EuCO3 (151Eu, Eu2+, against Eu2O3, for Eu, 298 K) was studied experimentally, and its isomer shift equals -14.03 mm/s.

As measured, FeOOH (β, against sodium nitroprusside, for Fe, 298 K) is found to have an isomer shift of 0.64 mm/s.

As measured, K4Os(CN)6 (69.6 keV line of 189Os, relative to 189Ir metal source, for Os) is found to have an isomer shift of 0.026 mm/s.

NaIO3(H2O) (127I, relative to ZnTe, for I) was studied experimentally, and its isomer shift equals -0.41 mm/s.